{"formula": "BN (0 K)", "source": "measured", "cohesive energy [kcal/mol]": 306.13}
{"formula": "W (Im-3m, bcc, enthalpy of atomization, 298 K)", "source": "measured", "cohesive energy [kcal/mol]": 201.8}